For K2EuGeSe5, $E_g$ = 1.84 eV. V3Ge2 is metallic, so its gap is 0 eV. The accepted value for the gap of Li2In2GeS6 is 3.45 eV. The gap of CoGe2 is 0 eV, as it is metallic.